LiBi4Nb3O14 is a semiconductor whose bandgap is around 3.0 eV.

Another example is Li2ZnGeS4, with a bandgap of 4.07 eV.